Reported measurements

composition	band gap (measured) [eV]
Al2O3 (bulk)	9.0
AgBr	2.7
SnTe (NaCl type, direct, near L)	0.2
SiC (F-43m, 3C)	2.4
LiNbO3 (approximate value)	4.0
InAs (298 K)	0.3
As2S3 (amorphous)	2.4
CdGa2S4 (I-4, indirect, optical absorption)	3.4
In2O3	3.0
ZnTe (F-43m, zincblende, direct, 4 K)	2.4
Ne (fcc, exciton series limit)	21.6
CuGaS2 (thermal gap, 300 K)	2.4